{"formula": "KI (for Cl, 773 to 923 K)", "source": "experimental", "diffusion prefactor D0 [cm²/s]": 0.0015}
{"formula": "Fe (bcc, for H)", "source": "experimental", "diffusion prefactor D0 [cm²/s]": 0.0004}
{"formula": "Ti (Im-3m, β, below about 1200 C, for U)", "source": "experimental", "diffusion prefactor D0 [cm²/s]": 0.002}
{"formula": "CaO (polycrystal, for Ca, 1123 to 1873 K)", "source": "experimental", "diffusion prefactor D0 [cm²/s]": 0.4}
{"formula": "Cu (for Zn, 878 to 1322 K)", "source": "experimental", "diffusion prefactor D0 [cm²/s]": 0.34}
{"formula": "Ti (polycrystal, β, first of two Arrhenius terms, for Mo, 1173 to 1873 K)", "source": "experimental", "diffusion prefactor D0 [cm²/s]": 0.008}
{"formula": "Ge (apparent diffusivity, dissociative mechanism, for Ag)", "source": "experimental", "diffusion prefactor D0 [cm²/s]": 0.044}
{"formula": "AgCl (for Mn, 573 to 703 K)", "source": "experimental", "diffusion prefactor D0 [cm²/s]": 7.71}
{"formula": "Ni (for Ni, 1143 to 1523 K)", "source": "experimental", "diffusion prefactor D0 [cm²/s]": 1.27}
{"formula": "NaCl (converted from measured mobility by Einstein relation, for Au)", "source": "experimental", "diffusion prefactor D0 [cm²/s]": 0.2}
{"formula": "Nb (polycrystal, for Co, 1834 to 2325 K)", "source": "experimental", "diffusion prefactor D0 [cm²/s]": 0.74}
{"formula": "W (polycrystal, for C, 1523 to 1723 K)", "source": "experimental", "diffusion prefactor D0 [cm²/s]": 0.3}